[experimental] Pb (at 11000 nm, 293 K): extinction coefficient = 39.2
[experimental] InP (at 310 nm, 740 K): extinction coefficient = 1.8498